formula, source, unit cell
"Au0.525Cd0.475 (orthorhombic, distorted CsCl, annealed and quenched)", experimental, "a = 3.144 Å, b = 4.851 Å, c = 4.745 Å"
"La4Ge3S12 (R3c, Ge3La4S12 type, hexagonal axes)", experimental, "a = 19.4 Å, c = 8.1 Å"